| formula | melting point [°C], experimental |
|---|---|
| Cr2O3 | 2400 |
| Y2Al (incongruent) | 1020 |
| FeAl | 1330 |
| Cu6Ge2Se6 | 534 |